Researchers measured RbI and found that its volume thermal expansion coefficient is 119 10⁻⁶/K.
Researchers measured Mg2SiO4 (olivine) and found that its volume thermal expansion coefficient is 25 10⁻⁶/K.
When Al2SiO5 (P-1, kyanite, mean from 25 C to 600 or 800 C (source inconsistent)) is measured, the volume thermal expansion coefficient is 26 10⁻⁶/K.
When Au is measured, the volume thermal expansion coefficient is 44 10⁻⁶/K.
Researchers measured KAlSi3O8 (orthoclase) and found that its volume thermal expansion coefficient is 17 10⁻⁶/K.
Researchers measured Y2Fe14B (paramagnetic, above Curie temperature) and found that its volume thermal expansion coefficient is 38.2 10⁻⁶/K.
When MgSiO3 (P21/c, low clinoenstatite, 300 K) is measured, the volume thermal expansion coefficient is 25 10⁻⁶/K.
When FeAl2O4 (spinel) is measured, the volume thermal expansion coefficient is 25.4 10⁻⁶/K.
When Na0.05Ca0.95Al1.95Si2.05O8 (plagioclase, 473 K) is measured, the volume thermal expansion coefficient is 17.8 10⁻⁶/K.
When Ho5Co6Sn18 (I41/acd, polycrystal, Tb5Rh6Sn18 type, 295 to 443 K) is measured, the volume thermal expansion coefficient is 34.3 10⁻⁶/K.
When Fe0.3Mg1.7SiO4 (olivine, 673 K) is measured, the volume thermal expansion coefficient is 32 10⁻⁶/K.
When ZnF2 (P42/mnm, rutile, 293 to 423 K) is measured, the volume thermal expansion coefficient is 34 10⁻⁶/K.
Researchers measured Zn (hexagonal, 298 K) and found that its volume thermal expansion coefficient is 90 10⁻⁶/K.
Researchers measured RbCl (fcc, 300 K) and found that its volume thermal expansion coefficient is 120 10⁻⁶/K.
Researchers measured RbBr (89 to 194 K) and found that its volume thermal expansion coefficient is 97 10⁻⁶/K.
When LiI is measured, the volume thermal expansion coefficient is 177 10⁻⁶/K.
When AgI (hexagonal) is measured, the volume thermal expansion coefficient is -2.7 10⁻⁶/K.
Researchers measured SrCl2 (Fm-3m, fluorite, 300 K) and found that its volume thermal expansion coefficient is 60.65 10⁻⁶/K.
Researchers measured Ga (solid at melting point) and found that its volume thermal expansion coefficient is 54 10⁻⁶/K.
When CaMgSi2O6 (diopside, 293 K) is measured, the volume thermal expansion coefficient is 24 10⁻⁶/K.
Researchers measured Cd (80 K) and found that its volume thermal expansion coefficient is 74.7 10⁻⁶/K.
When Mg3Si4O10(OH)2 (talc, from P-V-T equation of state fit) is measured, the volume thermal expansion coefficient is 21.6 10⁻⁶/K.
Researchers measured Mg2SiO4 (α, 298 K) and found that its volume thermal expansion coefficient is 26 10⁻⁶/K.
When BiCl3 (293 to 423 K) is measured, the volume thermal expansion coefficient is 167 10⁻⁶/K.
When K2CrO4 (273 to 373 K) is measured, the volume thermal expansion coefficient is 113 10⁻⁶/K.
When TlBr is measured, the volume thermal expansion coefficient is 170 10⁻⁶/K.
When Fe3O4 (Fd-3m, magnetite, 298 K) is measured, the volume thermal expansion coefficient is 35.88 10⁻⁶/K.
Researchers measured Fe (293 K) and found that its volume thermal expansion coefficient is 35.4 10⁻⁶/K.
When Cu (500 K) is measured, the volume thermal expansion coefficient is 54.2 10⁻⁶/K.
When MgF2 (P42/mnm, rutile, 298 K) is measured, the volume thermal expansion coefficient is 37.66 10⁻⁶/K.
When Al0.5Ga0.5PO4 (F-43m, high cristobalite, cubic, above transition at 340 C) is measured, the volume thermal expansion coefficient is 16.6 10⁻⁶/K.
Researchers measured CaYAlO4 (Nd-doped, 298 K) and found that its volume thermal expansion coefficient is 35.9 10⁻⁶/K.